Experimental results

CaF2 (at 4300 nm) | experimental | refractive index 1.41